Laboratory data

By experiment, one obtains for K2SnCl6 (for Sn-Cl) a bond length of 2.404 Å.

By experiment, one obtains for CuHg2Ti (F-43m, ordered NaTl-type variant, for Cu-Hg) a bond length of 2.67 Å.

By experiment, one obtains for Nd (for Nd-Nd) a bond length of 3.657 Å.

Measurements on BaCrO3 (R-3m, 27R, Cr(3)-O(4), for Cr-O) yield a bond length of 1.916 Å.

By experiment, one obtains for Sc (α, hP2, for Sc-Sc, 298 K) a bond length of 3.254 Å.

By experiment, one obtains for BrF5 (Cmc21, shortest Br-F, apical F(1), for Br-F, 153 K) a bond length of 1.68 Å.

By experiment, one obtains for BaCrO3 (P63/mmc, 14H, average, for Ba-O) a bond length of 2.85 Å.

By experiment, one obtains for HI3O8 (average, terminal O in I2O5 unit, for I-O) a bond length of 1.79 Å.